Experiment gives Zn3(PO4)2 a density of 3.8 g/cm³.

Experiments find that Pt (fcc) has a density of 21 g/cm³.

Experiment gives Zn3B4O9 (powder, amorphous) a density of 3.6 g/cm³.

Experiment gives Al(NO3)3(H2O)9 (monoclinic) a density of 1.7 g/cm³.

Experiment gives HgAl2Te4 (defect chalcopyrite (uncertain)) a density of 5.8 g/cm³.

Experiments find that Na2Ca3(SO4)2(B5O8(OH)2)Cl (C2/c, heidornite, measured specific gravity) has a density of 2.8 g/cm³.

Experiment gives Cu(UO2)2(PO4)2(H2O)8 (metatorbernite) a density of 3.7 g/cm³.

Experiments find that Al3(PO4)2(OH)3(H2O)5 (wavellite, from specific gravity) has a density of 2.3 g/cm³.